The accepted value for the band gap of I is 1.3 eV. Pb5S2I6's band gap is 1.8 eV.